Experimental results

SiP2 (298 K) | measured | pressure derivative of the bulk modulus 8.2
Am (P63/mmc, dhcp) | measured | pressure derivative of the bulk modulus 6
(Mg0.91Fe0.09)2SiO4 (Fd-3m, ringwoodite, isothermal, K0 fixed at 187 GPa, Shim gold pressure scale, 300 K) | measured | pressure derivative of the bulk modulus 3.9
Au (isothermal, equation-of-state fit, 300 K) | measured | pressure derivative of the bulk modulus 5
NaF (298 K) | measured | pressure derivative of the bulk modulus 5.7
GeO2 (P42/mnm, rutile type) | measured | pressure derivative of the bulk modulus 5.6
RbF (NaCl structure, from pressure derivatives of single-crystal elastic constants) | measured | pressure derivative of the bulk modulus 5.57
Ni (Fm-3m, fcc, 298 K) | measured | pressure derivative of the bulk modulus 6.2
RbBr (Fm-3m, NaCl structure, adiabatic, dB_S/dP, 298 K) | measured | pressure derivative of the bulk modulus 5.45
FeSi (zero-pressure value from fit to data up to 50 GPa, 300 K) | measured | pressure derivative of the bulk modulus 3.5
InP | measured | pressure derivative of the bulk modulus 4.5
AgI (P63mc, B4, 395 K) | measured | pressure derivative of the bulk modulus -2